Reported measurements

[experimental] NbTiZr (polycrystal, 30 kgf load, 298 K): Vickers hardness = 295 kgf/mm²
[experimental] USn3 (average microhardness): Vickers hardness = 124 kgf/mm²